{"formula": "TeO2 (at 1000 nm, tetragonal, along c)", "source": "lab-measured", "refractive index": 2.4}
{"formula": "S (at 589 nm, orthorhombic, mineral, anisotropic)", "source": "lab-measured", "refractive index": 2}
{"formula": "Mg2P2O7 (P21/c, at 589 nm, monoclinic, greatest principal value)", "source": "lab-measured", "refractive index": 1.6}
{"formula": "Ca3(PO4)2 (β, least principal value)", "source": "lab-measured", "refractive index": 1.6}
{"formula": "Al (film, at 436 nm, evaporated)", "source": "lab-measured", "refractive index": 0.47}
{"formula": "Al(OH)3 (at 589 nm, gibbsite)", "source": "lab-measured", "refractive index": 1.6}
{"formula": "SiO2 (amorphous, film, at 1600 nm)", "source": "lab-measured", "refractive index": 1.4}
{"formula": "Ga (at 488 nm, labelled extraordinary ray)", "source": "lab-measured", "refractive index": 0.84}